When Bi5Ti3FeO15 (film, saturation polarisation at 450 kV/cm, sol-gel film, 298 K) is measured, the spontaneous polarisation is 33.1 μC/cm².
Researchers measured LiNbO3 (723 K) and found that its spontaneous polarisation is 67 μC/cm².